In the laboratory, SrCrSn(PO4)3 (R-3, powder, NZP type, along a, 298 to 1073 K) shows a linear thermal expansion coefficient of 18 10⁻⁶/K. In the laboratory, Pt (fcc, room temperature or 0-100 C mean) shows a linear thermal expansion coefficient of 9 10⁻⁶/K. According to lab measurements, Ba (283 K) has a linear thermal expansion coefficient of 20 10⁻⁶/K. According to lab measurements, CaCO3 (R-3c, calcite, along c) has a linear thermal expansion coefficient of 25 10⁻⁶/K. In the laboratory, FeO (Fm-3m, NaCl type, mean coefficient on heating, labelled alpha-1000) shows a linear thermal expansion coefficient of 12 10⁻⁶/K. According to lab measurements, Al2O3 (ceramic, 99.7% Al2O3, 373 to 573 K) has a linear thermal expansion coefficient of 7.2 10⁻⁶/K. In the laboratory, Mg (500 K) shows a linear thermal expansion coefficient of 29 10⁻⁶/K. According to lab measurements, SiC (ceramic, sintered with Al2O3 additive, commercial beta-SiC powder, 298 K) has a linear thermal expansion coefficient of 2.7 10⁻⁶/K.